Researchers measured Fe(OH)2 (CdX2 type (layered), for Fe-O) and found that its bond length is 2.1 Å. Researchers measured Sc4Mn4Si7 (I4/mmm, Zr4Co4Ge7 type, for Mn-Mn) and found that its bond length is 2.6 Å. Researchers measured CoSb2O6 (P42/mnm, trirutile, for Co-O) and found that its bond length is 2 Å. Researchers measured Al2O3 (R-3c, corundum, shorter of two distances in AlO6 octahedron, for Al-O) and found that its bond length is 1.9 Å. Researchers measured Cs3Mo2Br9 (terminal halogen, for Mo-Br) and found that its bond length is 2.5 Å. Researchers measured Ru(NH3)4(SO2)Cl2 (for Ru-S) and found that its bond length is 2.1 Å. Researchers measured KMgCl3 (mean M-X distance, for Mg-Cl) and found that its bond length is 2.5 Å. When TeCl4 (three short bonds, three longer at 2.929 A, for Te-Cl) is measured, the bond length is 2.3 Å. Researchers measured TcCl4 (ZrCl4 type, shortest of the inequivalent bonds, for Tc-Cl) and found that its bond length is 2.2 Å. Researchers measured Nb6F15 (cubic, centrifugal F, for Nb-F) and found that its bond length is 2.1 Å. When SiO2 (Cc, α-tridymite, Si2 site, mean over SiO4 tetrahedron, for Si-O) is measured, the bond length is 1.6 Å. When Eu6Br(BO3)4 (P63mc, shortest, Eu1-Br, for Eu-Br) is measured, the bond length is 3.3 Å. When NaCrSi2O6 (C2/c, ureyite, bridging, synthetic, almost pure, for Si-O) is measured, the bond length is 1.6 Å. When NbO2 (I41/a, low-temperature tetragonal (distorted rutile), Nb(2)-O(1), for Nb-O) is measured, the bond length is 2 Å. Researchers measured Be (P63/mmc, hcp, distance between Be atoms, probably mean over twelve neighbours, for Be-Be) and found that its bond length is 2.2 Å. When Sn2OSO4 (Sn1 site, shortest of four bonds, for Sn-O) is measured, the bond length is 2.1 Å. When HoBi (Fm-3m, NaCl type (B1), for Ho-Bi) is measured, the bond length is 3.1 Å. Researchers measured CuSO4(H2O)5 (water-sulfate bond with O...O 2.68 A, for O-H) and found that its bond length is 0.96 Å. When MnCl2(H2O)2 (longer Mn-Cl1 bond in octahedron, for Mn-Cl) is measured, the bond length is 2.6 Å. When Ti2Nb6Cl14O4 (mean, apical Cl bridging two clusters, for Nb-Cl) is measured, the bond length is 2.6 Å. Researchers measured N2H6F2 (solid, for N-H) and found that its bond length is 1.1 Å. When La(OH)3 (longer La-O bonds, 6 of 9 neighbours, for La-O) is measured, the bond length is 2.6 Å. Researchers measured Lu3Al5O12 (Ia-3d, garnet, dodecahedral site, shorter of two distances, for Lu-O) and found that its bond length is 2.3 Å. Researchers measured Cr3S4 (brezinaite, mean over octahedron, Cr site 1, for Cr-S) and found that its bond length is 2.4 Å. When Bi (three nearest neighbours, three more further away, for Bi-Bi) is measured, the bond length is 3.1 Å. When LiNbO3 (R3c, shorter of two Li-O distances, for Li-O) is measured, the bond length is 2.1 Å. Researchers measured Sr (Fm-3m, fcc, for Sr-Sr, 298 K) and found that its bond length is 4.3 Å. When Y0.6Pr0.4Ba2Cu3O7 (orthorhombic, Ba-O(3) bond, for Ba-O) is measured, the bond length is 3 Å. Researchers measured CeNi3 (hP24, for Ce-Ni) and found that its bond length is 2.9 Å. Researchers measured K0.88Mg2.56Si4O10F2 (1M mica, mean over O and F, octahedral M1 site, for Mg-O) and found that its bond length is 2.1 Å. When CeZn3 (Pnma, YZn3 type, for Ce-Zn) is measured, the bond length is 3 Å. Researchers measured Rb(HSO4)(H2SO4) (mean S-OH, protonated O, H2SO4 tetrahedra, for S-O) and found that its bond length is 1.5 Å.